Laboratory data

formula	optical gap (measured) [eV]
SnO2 (P42/mnm, film, rutile, 200 nm sputtered film, annealed 500 °C in air, Tauc plot)	4.16
Cr2O3 (film, direct, sputtered at 150 °C, annealed at 500 °C, UV-vis absorption)	3.05
As2Se3 (amorphous)	2.0
In0.36Ga0.64N (P63mc, film, wurtzite, linear absorption edge intercept, grown at 910 C, composition from XRD, optical absorption)	2.2
SnO2 (film, Sb-doped, RF magnetron sputtered at 460 °C, Burstein-shifted, absorption edge plot)	3.78
BaTiO3 (film, polycrystalline sputtered, 8 nm grain size)	3.68
HfTiO4 (film, orthorhombic, nanocrystalline sputtered film, allowed indirect transition, optical transmission)	3.42
CdS (film, direct, chemical bath deposited, 100 nm thick, Tauc plot)	2.58
CuGaS2 (approximate absorption onset, light polarised along c, excitonic edge)	2.55
HgIn2Te4 (I-42m, ordered vacancy compound, unpolarized, optical absorption, 298 K)	0.9
Cu3BiS3 (film, direct allowed, chemically deposited, annealed at 673 K, Tauc plot)	1.58
SnSe (film, direct, thermally evaporated, substrate at 550 K, optical absorption)	1.18
Cs3Sb2I9 (solar-cell active layer)	2.05
ZnS (film, rf-sputtered, thin-film analyzer)	3.7
TiO2 (I41/amd, film, anatase, PLD film on alpha-Al2O3 (0001))	3.22
Cu2ZnGeS4 (I-4, powder, kesterite, direct-transition Tauc plot, synthesized with 5% sulfur excess, diffuse reflectance, 298 K)	1.85
Zn0.91Cd0.09O (P63mc, film, wurtzite, electrodeposited, annealed at 300 C, optical transmittance)	3.18
LiNbO3 (direct, bulk)	4.12
B (R-3m, β-rhombohedral, indirect, from square root of absorption plot, optical absorption, 298 K)	1.5
AlPO4	8.1
InAs (polycrystal, approximate optical threshold, optical absorption, 298 K)	0.35
BN (F-43m, cubic, luminescence excitation spectroscopy)	6.36
(In0.2Ga0.8)2O3 (film, ε, direct gap assumed, mist-CVD film)	4.5
Gd2.4Lu0.6Al5O12 (Ia-3d, garnet, UV/vis absorption)	6.07
TiO2 (I41/amd, film, anatase, Mn-doped, Mn/Ti 6 at.%, Tauc plot)	3.4
AgBr (indirect exciton absorption threshold, includes emitted TO(L) phonon energy, optical absorption, 4.2 K)	2.69
ZnO (film, Al-doped, sputtered in Ar with 9.36% O2, Tauc plot)	3.17
ZnO (P63mc, film, wurtzite, direct allowed, ALD film grown at 100 C, Zn-rich, Tauc plot, 298 K)	3.34
ZnSe (film, direct, sputtered film 170 nm thick, Tauc plot, 298 K)	2.59
AgGaGe2Se6 (100 K)	2.32
DyMn2O5 (polycrystal, linear extrapolation of optical conductivity onset, infrared optical conductivity, 298 K)	1.78
(K3I)SmB12(GaS4)3 (P6322, diffuse reflectance)	2.35